{"formula": "TaB2 (293 to 1143 K)", "source": "experimental", "linear thermal expansion coefficient [10⁻⁶/K]": 5.1}
{"formula": "InSb", "source": "experimental", "linear thermal expansion coefficient [10⁻⁶/K]": 5.5}
{"formula": "Ni0.508Ti0.492 (austenite, superelastic Nitinol, 296 K)", "source": "experimental", "linear thermal expansion coefficient [10⁻⁶/K]": 11}
{"formula": "Y5Si3 (approximate, 1173 K)", "source": "experimental", "linear thermal expansion coefficient [10⁻⁶/K]": 9}
{"formula": "Pt (83 to 273 K)", "source": "experimental", "linear thermal expansion coefficient [10⁻⁶/K]": 8}
{"formula": "SiO2 (amorphous, IR grade, 273 to 473 K)", "source": "experimental", "linear thermal expansion coefficient [10⁻⁶/K]": 0.52}
{"formula": "Al2O3 (ceramic, substrate, 298 to 573 K)", "source": "experimental", "linear thermal expansion coefficient [10⁻⁶/K]": 6.8}
{"formula": "Pu (ε, mean value)", "source": "experimental", "linear thermal expansion coefficient [10⁻⁶/K]": 36}
{"formula": "SiO2 (amorphous, 293 to 1273 K)", "source": "experimental", "linear thermal expansion coefficient [10⁻⁶/K]": 0.65}
{"formula": "MgAl2O4 (Fd-3m, spinel, 298 to 1273 K)", "source": "experimental", "linear thermal expansion coefficient [10⁻⁶/K]": 8.4}
{"formula": "Mo (polycrystal, 1545 K)", "source": "experimental", "linear thermal expansion coefficient [10⁻⁶/K]": 7.6}
{"formula": "LaOs4P12 (Im-3, skutterudite, 100 to 300 K)", "source": "experimental", "linear thermal expansion coefficient [10⁻⁶/K]": 5.1}
{"formula": "MgO (ceramic, 773 to 1273 K)", "source": "experimental", "linear thermal expansion coefficient [10⁻⁶/K]": 15}
{"formula": "MgCr2O4 (picrochromite, 373 to 873 K)", "source": "experimental", "linear thermal expansion coefficient [10⁻⁶/K]": 6.8}
{"formula": "Al6Si2O13 (mullite)", "source": "experimental", "linear thermal expansion coefficient [10⁻⁶/K]": 4.7}
{"formula": "PbS (298 K)", "source": "experimental", "linear thermal expansion coefficient [10⁻⁶/K]": 20}